compound, source, thermal conductivity [W/(m K)]
"Al2O3 (hexagonal, 1478 K)", measured, 5.4
"AlN (ceramic, commercial substrate, 180 grade)", measured, 180
Co (298 K), measured, 82
BeO (773 K), measured, 65
Al2O3, measured, 27
"SiC (ceramic, α, pressureless sintered, 0.4 wt% B and 0.5 wt% C additives, about 2% porosity, 723 K)", measured, 55
Zr (873 K), measured, 22
Ag (293 K), measured, 424
"NaCl (halite, approximate value for rock-forming mineral)", measured, 6.3
Cu0.929Zn0.071, measured, 180
"PtSe2 (59 nm thick flake, from Eg mode, in the basal plane)", measured, 40
UO2, measured, 7.5